Experimental results

[experimental] Ta (bcc, dilute limit, middle of three temperature ranges, for H): activation energy of diffusion = 0.136 eV
[experimental] Fe (Fm-3m, γ, for H): activation energy of diffusion = 0.4315 eV
[experimental] Si (vacancy contribution to self-diffusion, for Si): activation energy of diffusion = 4.11 eV
[experimental] KBr (for Pb, 573 to 673 K): activation energy of diffusion = 0.90891 eV
[experimental] Ta (for O, 373 to 1673 K): activation energy of diffusion = 1.1838 eV
[experimental] Ce0.904Y0.096O1.952 (Fm-3m, polycrystal, fluorite, for O): activation energy of diffusion = 0.83 eV
[experimental] Si (for O, 773 to 1673 K): activation energy of diffusion = 2.53 eV
[experimental] Pb (for Pb, 379 to 574 K): activation energy of diffusion = 1.2142 eV
[experimental] SiO2 (amorphous, network oxygen diffusion, for O): activation energy of diffusion = 3.0789 eV
[experimental] Si (migration energy of interstitial metal, for Cu): activation energy of diffusion = 0.2 eV
[experimental] Si (for Tl): activation energy of diffusion = 4 eV
[experimental] PbSe (undoped, for Pb): activation energy of diffusion = 0.83 eV
[experimental] Fe (Fm-3m, γ, for Ni): activation energy of diffusion = 2.9271 eV
[experimental] Nb (bcc, low hydrogen concentration, for H): activation energy of diffusion = 0.1 eV
[experimental] Cu (for Ni, 973 to 1348 K): activation energy of diffusion = 2.4501 eV
[experimental] Fe (α, for N): activation energy of diffusion = 0.78924 eV
[experimental] Si (intrinsic, substitutional dopant, for In): activation energy of diffusion = 3.63 eV
[experimental] Cu3Au (ordered alloy, below ordering temperature, for Au): activation energy of diffusion = 2.0121 eV
[experimental] Fe (bcc, dilute limit, for D): activation energy of diffusion = 0.063 eV
[experimental] SiC (P63mc, 6H, slow component, along (001), for Be, 1973 to 2523 K): activation energy of diffusion = 5.2 eV
[experimental] NaCl (for I, 865 to 1009 K): activation energy of diffusion = 2.29 eV
[experimental] Zr (β, 0-41 at.% H, for H, 1033 to 1283 K): activation energy of diffusion = 0.36 eV
[experimental] KCl (Bi3+ diffusant, possibly interstitial, for Bi, 548 to 673 K): activation energy of diffusion = 0.63 eV
[experimental] Fe (Fm-3m, γ, for C): activation energy of diffusion = 1.4717 eV
[experimental] Si (low dopant concentration, below 1e18 cm-3, for P): activation energy of diffusion = 3.66 eV
[experimental] SiO2 (amorphous, film, from ion drift mobility, for Cu): activation energy of diffusion = 0.93 eV
[experimental] Ge (for Ge): activation energy of diffusion = 3 eV
[experimental] PbSe (doped with 0.5 mol% Bi2Se3, for Pb, 773 to 1073 K): activation energy of diffusion = 1.6 eV
[experimental] Si (neutral-vacancy component only, for As): activation energy of diffusion = 3.44 eV
[experimental] PbCl2 (vacancy mechanism, for Cl, 370 to 625 K): activation energy of diffusion = 0.79 eV
[experimental] Ti (α, for C, 973 to 1153 K): activation energy of diffusion = 1.8863 eV
[experimental] K0.27Na0.73AlSi3O8 (alkali feldspar, in air, for Sr, along perpendicular to [001]): activation energy of diffusion = 3.8659 eV